PbFe12O19 (M-type hexaferrite) was studied experimentally, and its density equals 5.63 g/cm³.

As measured, Bi2Sr2CaCu2O8 (Fmmm, not annealed) is found to have a density of 6.52 g/cm³.

As measured, CaMoO4 (powellite, synthetic, rare-earth doped) is found to have a density of 4.34 g/cm³.

LiAlSi2O6 (spodumene, approximate average for gem material, from specific gravity) was studied experimentally, and its density equals 3.18 g/cm³.

As measured, H2O (P63/mmc, ice Ih, 233 K) is found to have a density of 0.9228 g/cm³.

As measured, Al2SiO5 (Pnma, sillimanite, initial density before shock) is found to have a density of 3.25 g/cm³.

As measured, SrH2 is found to have a density of 3.27 g/cm³.

Cu2GeS3 (ZnS type) was studied experimentally, and its density equals 4.39 g/cm³.

As measured, Sb2Se3 (Pnma, orthorhombic) is found to have a density of 5.8 g/cm³.

Al2O3 (fiber, 20 um diameter, 296 K) was studied experimentally, and its density equals 3.9 g/cm³.

Ca (from specific gravity) was studied experimentally, and its density equals 1.57 g/cm³.

As measured, Al7O3(BO3)(SiO4)3 (dumortierite, approximate, natural mineral) is found to have a density of 3.35 g/cm³.

As measured, Si3N4 (theoretical full density) is found to have a density of 3.18 g/cm³.

As measured, Pt (true density) is found to have a density of 21.45 g/cm³.

Pr (β, high-temperature allotrope, not at 20 C) was studied experimentally, and its density equals 6.64 g/cm³.

As measured, Mg3Al2(SiO4)3 (Ia-3d, pyrope, specific gravity of mineral) is found to have a density of 3.51 g/cm³.